RbH2AsO4 (paraelectric, point group -42m, r63, unclamped) | experimental | Pockels coefficient 13 pm/V
HIO3 (at 633 nm, α, r63, unclamped) | experimental | Pockels coefficient 6 pm/V